{"formula": "Si (singly negative defect term only, for Sb)", "source": "measured", "activation energy of diffusion [eV]": 4.08}
{"formula": "Si (intrinsic diffusion, for P)", "source": "measured", "activation energy of diffusion [eV]": 3.68}